RbF by measurement -> Grüneisen parameter 1.28
Mg2SiO4 (298 K) by measurement -> Grüneisen parameter 1.154
LiF (Fm-3m, NaCl structure, low-temperature limit (T to 0 K)) by measurement -> Grüneisen parameter 1.7
Bi2Te3 by measurement -> Grüneisen parameter 1.5
Ag (Fm-3m, fcc) by measurement -> Grüneisen parameter 2.4
Fe (zero-pressure value) by measurement -> Grüneisen parameter 1.69
CaF2 (derived from expansion, compressibility and heat capacity) by measurement -> Grüneisen parameter 1.7
Sc by measurement -> Grüneisen parameter 1